Values from experiment

Task: give the experimental result for NaNbO3 (Pm-3m, powder, U, cubic perovskite, 1075 K).
Answer: unit cell a = 3.951 Å

Task: give the experimental result for WO2 (δ, monoclinic, distorted rutile type).
Answer: unit cell a = 5.56 Å, b = 4.88 Å, c = 5.55 Å

Task: give the experimental result for Be2(BO3)(OH)(H2O) (P3, berborite, 1T).
Answer: unit cell a = 4.434 Å, c = 5.334 Å

Q: What unit cell has been measured for AuPb2BiTe2S3 (buckhornite)?
A: c = 9.322 Å.

Task: give the experimental result for Cr (I-43m, gamma-Cr (A12, alpha-Mn type)).
Answer: unit cell a = 8.72 Å

Q: What unit cell has been measured for LaFe0.5V0.5O3 (GdFeO3 type, Pbnm setting)?
A: c = 7.836 Å.

Task: give the experimental result for K1.88NbWO6 (Fd-3m, powder).
Answer: unit cell a = 10.528 Å

Q: What unit cell has been measured for Nd1.5Ba1.5Cu3O7.30 (tetragonal 1-2-3)?
A: a = 3.876 Å, c = 11.649 Å.

Task: give the experimental result for Na3HfF7 (I4/mmm, α-Na3UF7 type).
Answer: unit cell a = 5.31 Å, c = 10.5 Å

Q: What unit cell has been measured for Mg2Ti0.1Sn0.9O4 (Fd-3m, spinel)?
A: a = 8.628 Å.

Q: What unit cell has been measured for Nb0.308Rh0.692 (P-6m2, α6, VCo3 type)?
A: a = 5.483 Å, c = 13.405 Å.

Q: What unit cell has been measured for NaLaSe2 (Fm-3m, NaCl type)?
A: a = 6.105 Å.

Task: give the experimental result for Nd0.9Ca0.1Fe0.9Sn0.1O3 (ceramic, distorted perovskite, 298 K).
Answer: unit cell a = 5.476 Å, b = 5.608 Å, c = 7.788 Å

Task: give the experimental result for Na2WO4 (Fd-3m, spinel, 298 K).
Answer: unit cell a = 9.13 Å

Q: What unit cell has been measured for ZrCl3 (β-TiCl3 type)?
A: a = 6.38 Å.

Q: What unit cell has been measured for ZnIn2S4 (polytype II_b)?
A: c = 24.68 Å.

Q: What unit cell has been measured for MnAl(PO3OH)2(OH)(H2O)6 (sinkankasite, triclinic)?
A: b = 9.79 Å.

Q: What unit cell has been measured for LiMnTiO4 (spinel)?
A: a = 8.3 Å.

Task: give the experimental result for Pu2O3 (Ia-3, cubic Mn2O3 type).
Answer: unit cell a = 11.03 Å

Task: give the experimental result for Co3Si5U2.
Answer: unit cell a = 9.59 Å, b = 11.13 Å, c = 5.617 Å

Task: give the experimental result for VB2 (P6/mmm, AlB2 type).
Answer: unit cell a = 3.006 Å, c = 3.056 Å

Task: give the experimental result for VTe2 (hexagonal cell of distorted octahedral structure).
Answer: unit cell a = 3.6 Å, c = 6.45 Å

Task: give the experimental result for Mg(H2O)2(B2P2O8(OH)2)(H2O) (monoclinic).
Answer: unit cell a = 7.76 Å, b = 14.643 Å, c = 8.241 Å

Q: What unit cell has been measured for In2Te3 (I-42m, Phase I, tetragonal)?
A: a = 6.173 Å, c = 12.438 Å.

Q: What unit cell has been measured for Au4Mn (ordered; fcc-type pseudo-cell, 293 K)?
A: a = 4.079 Å, c = 4.021 Å.

Q: What unit cell has been measured for RbBe2BO3F2?
A: a = 4.434 Å, c = 19.758 Å.

Q: What unit cell has been measured for SiO2 (P3121, α quartz, 298 K)?
A: a = 4.9 Å, c = 5.39 Å.

Q: What unit cell has been measured for Fe3Sn (P63/mmc, Ni3Sn type (D0_19))?
A: a = 5.458 Å, c = 4.361 Å.

Q: What unit cell has been measured for Pb0.78Sn0.22Te (cubic, 295 K)?
A: a = 6.431 Å.

Task: give the experimental result for In2O3 (film, body-centred cubic, undoped, spray-deposited).
Answer: unit cell a = 10.128 Å

Q: What unit cell has been measured for Li2MnSiO4 (P21/n, high-temperature monoclinic form)?
A: a = 6.337 Å, b = 10.915 Å, c = 5.073 Å.

Q: What unit cell has been measured for FeS (P4/nmm, mackinawite)?
A: c = 5.041 Å.